Researchers measured Pb0.89La0.06Sr0.05(Zr0.95Ti0.05)O3 (film, antiferroelectric thin-film capacitor) and found that its breakdown field is 2068.9 kV/cm.
When Bi0.5Na0.5Ti0.99Mn0.01O3 (film, perovskite, sol-gel film on LaNiO3/Si, 1200 nm thick) is measured, the breakdown field is 2310 kV/cm.
When Si3N4 (manufacturer's data) is measured, the breakdown field is 140 kV/cm.
When Bi0.7Na0.3Ti0.6Ni0.2Zr0.2O3 (film, perovskite, 2% Mn-doped, about 700 nm film on LaNiO3/Ni foil, 298 K) is measured, the breakdown field is 2833 kV/cm.
When NH4H2PO4 (longitudinal electrooptic configuration, field along optic axis, along c) is measured, the breakdown field is 200 kV/cm.
Researchers measured CaTiO3 (ceramic, undoped end member of Sm-doped series) and found that its breakdown field is 429 kV/cm.
When Ag0.9Sr0.05NbO3 (ceramic) is measured, the breakdown field is 190 kV/cm.
Researchers measured In0.53Ga0.47As (F-43m, zincblende, undoped, 300 K) and found that its breakdown field is 100 kV/cm.
Researchers measured Ba0.91Bi0.09Ti0.91Yb0.09O3 (ceramic) and found that its breakdown field is 93 kV/cm.
Researchers measured In0.53Ga0.47As (field at ionization coefficient 1e4 cm-1, 300 K) and found that its breakdown field is 220 kV/cm.
Researchers measured Ba0.4Sr0.6TiO3 (ceramic, grain size 0.5 um, conventionally sintered) and found that its breakdown field is 243 kV/cm.
Researchers measured CaTi0.8Hf0.2O3 (film) and found that its breakdown field is 1100 kV/cm.
Researchers measured CaZr0.5Ti0.5O3 (ceramic) and found that its breakdown field is 756 kV/cm.
Researchers measured Bi0.352Na0.176K0.176Ba0.176Sr0.12Ti0.88Mg0.04Nb0.08O3 and found that its breakdown field is 310 kV/cm.
When (Bi0.2Na0.2K0.2Ba0.2Ca0.2)TiO3 (ceramic, poorly densified, some volatile loss) is measured, the breakdown field is 129 kV/cm.